Laboratory data

Ge (Fd-3m, diamond) | experimental | elastic constant C12 48 GPa